Reported measurements

Q: What monoclinic angle β has been measured for Fe(UO2)2(PO4)2(H2O)8 (bassetite)?
A: 90.5 °.

Q: What monoclinic angle β has been measured for AuPb5SbTe2S12 (museumite)?
A: 92.71 °.

Task: give the experimental result for Al2(PO4)(SO4)(OH)(H2O)9 (sanjuanite, monoclinic).
Answer: monoclinic angle β 98.255 °

Task: give the experimental result for LiGaBr3.
Answer: monoclinic angle β 93.24 °

Task: give the experimental result for Al(PO3)3 (C form).
Answer: monoclinic angle β 98.37 °

Task: give the experimental result for FePSe (arsenopyrite type, 298 K).
Answer: monoclinic angle β 112.3 °

Q: What monoclinic angle β has been measured for Nb3Se5Br7 (monoclinic)?
A: 106.21 °.

Q: What monoclinic angle β has been measured for Na2Cu(SO4)2(H2O)2 (kröhnkite)?
A: 108.32 °.